| compound | optical gap [eV], measured |
|---|---|
| CdP4 (polycrystal, monoclinic, optical absorption edge, 300 K) | 1.0 |
| Fe2O3 (film, α, anodic barrier-type film annealed at 450 °C) | 2.0 |
| Cr2O3 | 3.1 |
| La0.88Ce0.12MnO3 (ceramic, orthorhombic perovskite, direct gap, UV-visible absorption) | 2.11 |
| GeTe (amorphous, film, approximate, from quadratic absorption fit) | 0.8 |
| EuS (fcc, 4f7 to 5d t2g gap) | 1.65 |
| CoGa2O4 (Fd-3m, spinel, ellipsometry) | 3.55 |
| CdTe (F-43m, zinc blende) | 1.5 |